As measured, BaTiO3 (tetragonal perovskite, along c, 298 K) is found to have a static permittivity of 200.
As measured, AlSb is found to have a static permittivity of 11.21.
As measured, AgBr (Fm-3m, NaCl type) is found to have a static permittivity of 11.8.
Na0.506K0.44Li0.0594Nb0.95Sb0.05O3 (ceramic) was studied experimentally, and its static permittivity equals 1286.